Experiment gives Mg2SiO4 (forsterite, Cr4+-doped laser crystal) a melting point of 1895 °C. Experiments find that BeF2 has a melting point of 543 °C. Experiments find that SrCdGeSe4 (orthorhombic, congruent) has a melting point of 860 °C. Experiment gives VB2 (hexagonal) a melting point of 2747 °C. Experiment gives AlBr3 a melting point of 93 °C. Experiment gives Pt3Ge2 (incongruent, peritectic) a melting point of 820 °C. Experiment gives Sc (hexagonal) a melting point of 1541 °C. Experiment gives Fe3Si7 (on heating) a melting point of 1220.1 °C. Experiments find that Na2(NO)2 (melt decomposes) has a melting point of 300 °C. Experiment gives CdO (cubic) a melting point of 1430 °C. Experiment gives MoSi2 (rounded to nearest 100 °C) a melting point of 2100 °C. Experiment gives YI3 a melting point of 1004 °C.